[experimental] Fe (standard enthalpy of vaporization to monatomic gas at 298 K, 298 K): cohesive energy = 416 kJ/mol
[experimental] B (heat of sublimation at 25 C, 298 K): cohesive energy = 577.8 kJ/mol
[experimental] Re (enthalpy of sublimation at 25 C, 298 K): cohesive energy = 779.2 kJ/mol
[experimental] Co3O4 (standard enthalpy of atomisation at 298 K, 298 K): cohesive energy = 3162 kJ/mol
[experimental] S (enthalpy of atomisation at 298 K, from standard state, 298 K): cohesive energy = 276.98 kJ/mol
[experimental] P (enthalpy of atomization of the standard state, 298 K): cohesive energy = 315 kJ/mol
[experimental] Ti (enthalpy of atomisation at 298.15 K, 298 K): cohesive energy = 467.97 kJ/mol
[experimental] NH4Cl (solid, standard enthalpy of atomization): cohesive energy = 1780 kJ/mol
[experimental] Fe (enthalpy of atomisation at 298.15 K, 298 K): cohesive energy = 415 kJ/mol
[experimental] PbSe: cohesive energy = 523 kJ/mol
[experimental] Ge (standard enthalpy of atomization): cohesive energy = 372 kJ/mol
[experimental] Ir (enthalpy of atomization at 25 C, 298 K): cohesive energy = 690 kJ/mol
[experimental] LiI (atomisation enthalpy at 298 K, 298.15 K): cohesive energy = 536.62 kJ/mol
[experimental] La (enthalpy of formation of monatomic gas): cohesive energy = 423 kJ/mol
[experimental] Al (sublimation enthalpy): cohesive energy = 333 kJ/mol
[experimental] Zn (atomisation enthalpy at 298 K, 298 K): cohesive energy = 130 kJ/mol
[experimental] Y (enthalpy of atomisation): cohesive energy = 424.6 kJ/mol
[experimental] MgO (standard enthalpy of atomisation): cohesive energy = 998.5 kJ/mol
[experimental] Nb (atomisation enthalpy at 298 K, 298 K): cohesive energy = 721.3 kJ/mol
[experimental] Tl (heat of sublimation): cohesive energy = 179.1 kJ/mol
[experimental] Ag (extrapolated to the melting point): cohesive energy = 262 kJ/mol
[experimental] Se (standard enthalpy of atomization at 298 K, 298 K): cohesive energy = 227 kJ/mol
[experimental] Fe2O3 (standard enthalpy of atomisation at 298 K, 298 K): cohesive energy = 2404.3 kJ/mol
[experimental] Na (standard sublimation enthalpy at 298 K, 298 K): cohesive energy = 110.2 kJ/mol
[experimental] W (heat of atomisation): cohesive energy = 849 kJ/mol
[experimental] Po (enthalpy of atomization at 298.15 K, 298.15 K): cohesive energy = 146 kJ/mol
[experimental] GaAs (F-43m, zincblende, atomization enthalpy from thermochemical data, 298 K): cohesive energy = 663 kJ/mol
[experimental] Ti (standard enthalpy of atomization at 298 K, 298 K): cohesive energy = 469 kJ/mol
[experimental] Cd (sublimation enthalpy at 25 C, 298 K): cohesive energy = 113 kJ/mol
[experimental] Tl (standard atomisation enthalpy at 298 K, 298 K): cohesive energy = 182 kJ/mol
[experimental] Cu (enthalpy of atomisation at 298.15 K, 298.15 K): cohesive energy = 337.6 kJ/mol
[experimental] Co (sublimation energy at 298 K, 298 K): cohesive energy = 425 kJ/mol